Measured properties

[lab-measured] LiTaO3 (approximate value): Young's modulus = 200 GPa
[lab-measured] GaSb (cubic, 298 K): Young's modulus = 76 GPa
[lab-measured] SiO2 (low quartz, 823 K): Young's modulus = 68 GPa
[lab-measured] Si5.8Al0.2O0.2N7.8 (ceramic, β-sialon, sintered with Y2O3 additive, about 98% dense, 298 K): Young's modulus = 309 GPa
[lab-measured] SiC (R3m, 15R, Lely platelet, nanoindentation, 298 K): Young's modulus = 442 GPa
[lab-measured] B4C (whisker): Young's modulus = 448 GPa
[lab-measured] Al2O3 (R-3c, corundum): Young's modulus = 431 GPa
[lab-measured] Ni (298 K): Young's modulus = 213 GPa
[lab-measured] Ag0.81In0.14Cd0.05 (15 mass% In, 5 mass% Cd, 473 K): Young's modulus = 73 GPa
[lab-measured] Cd (polycrystal, hexagonal): Young's modulus = 50 GPa
[lab-measured] V2AlC (film, magnetron sputtered, 35 eV ion bombardment, densified coating): Young's modulus = 363 GPa
[lab-measured] C (graphite, whisker, along its axis, density 1.66 g/cm3): Young's modulus = 703 GPa
[lab-measured] Ti (polycrystal, commercially pure, ASTM grade 1, 298 K): Young's modulus = 103 GPa
[lab-measured] Al2O3 (average value, 298 K): Young's modulus = 380 GPa
[lab-measured] Be (α hcp): Young's modulus = 303 GPa
[lab-measured] C (amorphous, film, diamond-like carbon, hydrogen-free DLC, deposited at 1e-1 Pa): Young's modulus = 450 GPa
[lab-measured] Cu (maximum over crystal directions): Young's modulus = 193 GPa
[lab-measured] SiC: Young's modulus = 401 GPa
[lab-measured] Sn (291 K): Young's modulus = 54 GPa
[lab-measured] W (filament): Young's modulus = 407 GPa
[lab-measured] W (wire, along wire axis): Young's modulus = 410 GPa
[lab-measured] WC (carbide particle in plasma-clad high-entropy alloy coating): Young's modulus = 607 GPa
[lab-measured] V (bcc): Young's modulus = 140 GPa
[lab-measured] BN (ceramic, h-BN, 298 K): Young's modulus = 84 GPa